In the laboratory, EuGd2S4 (I-43d, Th3P4 type) shows a unit cell of a = 8.5 Å.

According to lab measurements, Ca0.9La0.1PbO3 (powder, GdFeO3 type) has a unit cell of a = 5.69 Å, b = 5.91 Å, c = 8.19 Å.